Experimental results

As measured, GeTe (Fm-3m, halite) is found to have a density of 6.1 g/cm³.
Cr3C2 (orthorhombic, X-ray density) was studied experimentally, and its density equals 6.7 g/cm³.
CoFe2O4 (spinel, X-ray density) was studied experimentally, and its density equals 5.3 g/cm³.
As measured, BaCO3 (witherite, approximate) is found to have a density of 4.3 g/cm³.
As measured, AlCl3 (298 K) is found to have a density of 2.4 g/cm³.
MnO2 (theoretical (fully dense) value) was studied experimentally, and its density equals 5 g/cm³.
C (graphite, true density of electrographite) was studied experimentally, and its density equals 2.2 g/cm³.
BaMn2FeSi2O8(OH) (orthoericssonite) was studied experimentally, and its density equals 4.2 g/cm³.
As measured, CdFe2O4 (Fd-3m, ceramic, cubic spinel, 298 K) is found to have a density of 5.9 g/cm³.
As measured, ZnO is found to have a density of 5.7 g/cm³.
As measured, MgAl2(SO4)4(H2O)22 (P2, pickeringite) is found to have a density of 1.8 g/cm³.
As measured, BaS (cubic, printed as specific gravity) is found to have a density of 4.2 g/cm³.